Al2SiO5 (Pnma, sillimanite, relative density of gem material) by measurement -> density 3.24 g/cm³
Pt (fcc) by measurement -> density 21.477 g/cm³